Measured properties

compound	optical gap (measured) [eV]
CdO (film, spray pyrolysis film, optical transmission)	2.51
MoO3 (film, CVD, annealed at 400 C, crystallised, indirect allowed extrapolation, spectroscopic ellipsometry)	2.92